Experimental results

compound & method & exciton binding energy [meV] \\
\hline
ZnO & experiment & 59 \\
CdS & experiment & 30 \\
LiH (Wannier-Mott exciton, low temperature) & experiment & 40 \\
CuBr & experiment & 105 \\